Values from experiment

Experiments find that K2NaBi(NO2)6 has a unit cell of a = 10.88 Å.
Experiments find that CdIn2Se4 (tetragonal chalcopyrite type, first modification, a = 581.7 pm) has a unit cell of c = 23.233 Å.
Experiment gives LaGaO3 (orthorhombic perovskite, 298 K) a unit cell of a = 5.494 Å, b = 5.519 Å, c = 7.77 Å.
Experiments find that CuScSe2 (P-3, trigonal) has a unit cell of a = 3.889 Å, c = 6.265 Å.
Experiments find that UAl8Mn4 (I4/mmm, ThMn12 type) has a unit cell of a = 8.849 Å, c = 5.104 Å.
Experiments find that (NH4)2SO4 (mascagnite) has a unit cell of a = 5.98 Å, b = 10.62 Å, c = 7.78 Å.
Experiment gives Tl2Ba2CaCu2O8 (Tl2212) a unit cell of a = 3.85 Å, c = 29.318 Å.
Experiment gives Y2Fe3Si5 (P4/mnc, Sc2Fe3Si5 type) a unit cell of a = 10.43 Å, c = 5.47 Å.
Experiment gives Nd0.5Sr0.5MnO3 (film, pseudocubic cell, epitaxially strained 80 nm film on SrTiO3 (011), alpha 90.5, beta = gamma = 90.3 deg, 298 K) a unit cell of a = 3.905 Å, b = 3.824 Å, c = 3.824 Å.
Experiment gives H3Ir(CN)6 (trigonal) a unit cell of a = 6.61 Å, c = 5.86 Å.
Experiment gives CaO (cubic) a unit cell of a = 4.811 Å.
Experiments find that Te6Cl2O11 (powder) has a unit cell of a = 6.77 Å, b = 11.77 Å, c = 15.2 Å.
Experiments find that Cu2GeSe3 (tetragonal) has a unit cell of a = 5.59 Å.
Experiment gives Mg3Si2O5(OH)4 (clinochrysotile 2Mc1) a unit cell of a = 5.32 Å, b = 9.2 Å, c = 14.64 Å.
Experiments find that YBa2Cu3O7 (orthorhombic, YBa2Cu3O7-y, 298 K) has a unit cell of a = 3.828 Å, b = 3.888 Å, c = 11.65 Å.
Experiments find that KB3O5 (triclinic) has a unit cell of a = 10.63 Å, b = 10.64 Å, c = 13.01 Å.
Experiment gives Rh5GaGe4 (P213, FeSi type (B20)) a unit cell of a = 4.831 Å.
Experiments find that K0.76Na0.18Al0.96Si3.05O8 (I4/m, polycrystal, hollandite (liebermannite), recovered from high pressure, in multiphase aggregate) has a unit cell of a = 9.311 Å, c = 2.731 Å.
Experiments find that USiO4 (I41/amd, coffinite (zircon type), 298 K) has a unit cell of a = 6.995 Å, c = 6.263 Å.
Experiment gives (NPBr2)3 a unit cell of c = 6.64 Å.
Experiment gives Ba2Y5B5O17 (orthorhombic) a unit cell of a = 17.395 Å, b = 6.659 Å, c = 13.049 Å.
Experiment gives Yb0.9Tm0.1S (Fm-3m, film, NaCl type) a unit cell of a = 5.66 Å.
Experiments find that AgIn5S8 (spinel) has a unit cell of a = 10.822 Å.
Experiment gives Hf (P63/mmc, hcp, 298 K) a unit cell of a = 3.206 Å, c = 5.087 Å.